Experimental results

## NaCl (for Pb, 600 to 800 K)
Lab-measured results
diffusion prefactor D0: 0.015 cm²/s

## Ca0.13Zr0.87O1.87 (Fm-3m, cubic fluorite, high-temperature regime, above 1430 C, for O)
Lab-measured results
diffusion prefactor D0: 0.00021 cm²/s

## ZrC0.70 (for Zr, 2500 to 3100 K)
Lab-measured results
diffusion prefactor D0: 1030 cm²/s

## Si (low doping concentration, for Ga)
Lab-measured results
diffusion prefactor D0: 3.6 cm²/s

## Fe1.67Ge (P63/mmc, B8_2 (Ni2In type), β, for Mn, in the basal plane)
Lab-measured results
diffusion prefactor D0: 9150 cm²/s

## GaAs (F-43m, zincblende, high arsenic pressure, for S)
Lab-measured results
diffusion prefactor D0: 0.018 cm²/s

## Sn (β, for Sn, along c, 451 to 495 K)
Lab-measured results
diffusion prefactor D0: 8.2 cm²/s

## Ni (from jump frequency in dilute Ni alloys, for T, 125 to 160 K)
Lab-measured results
diffusion prefactor D0: 0.0017 cm²/s